Laboratory data

| composition | linear thermal expansion coefficient [10⁻⁶/K], measured |
|---|---|
| Sc (α (hcp), along c) | 15.2 |
| TiO2 (along c) | 8.3 |
| Al2O3 (R-3c, corundum, mean up to 1500 °C, along c) | 8.89 |
| Ge (240 K) | 5.23 |
| CoSi2 (Fm-3m, CaF2 type) | 10.1 |
| C (amorphous, vitreous carbon, 923 K) | 3.5 |
| Al2O3 (polycrystal, average of many reported values, 300 to 1072 K) | 7.9 |
| Cr7C3 (trigonal, 298 K) | 10 |
| ZrSiO4 (ceramic, 273 to 1273 K) | 4.5 |
| LaMgAl11O19 (magnetoplumbite) | 10.1 |
| Al2TiO5 (orthorhombic, along b) | 19.4 |
| LaAlO3 (ceramic, average over unstated temperature range) | 11.4 |
| Ta (273 to 373 K) | 6.43 |
| Ti (commercially pure Grade 1, 293 to 1088 K) | 10.1 |
| ZnO (P63mc, wurtzite, in the basal plane, 273 to 673 K) | 5.5 |
| Al2O3 (R-3c, corundum, along c, 298 K) | 5.78 |
| ZrO2 (ceramic, cubic) | 10 |
| ZrTiO4 (ceramic) | 8.29 |
| LiAlSiO4 (eucryptite, in the basal plane) | 8.2 |
| HfC (mean coefficient) | 6.6 |
| Au | 13.6 |
| La0.8Sr0.2Co0.2Fe0.8O3 (perovskite, 373 to 1173 K) | 15.4 |
| Mg (polycrystal, extruded powder compact, 98.5% purity) | 28.2 |
| Al6Si2O13 (mullite, 298 to 773 K) | 4.63 |
| Nb (commercial high purity, 298 K) | 7.1 |
| SrO (cubic, 298 to 1473 K) | 13.95 |
| C (polycrystal, graphite, pyrolytic graphite, highly oriented, along c) | 23.7 |
| Al2SiO5 (andalusite, along c, 298 to 1273 K) | 2.3 |
| Mn (I-43m, α, 373 to 473 K) | 24.05 |
| La5Si3 (293 to 593 K) | 8.8 |
| Zr5Si4 (approximate, read from graph, 473 to 1273 K) | 10 |
| Ge (300 K) | 5.8 |